| Compound | Band gap (eV) |
|---|---|
| SbNbO₄ | 3.1 |
| strontium stannate (SrSnO₃) | 4.16 |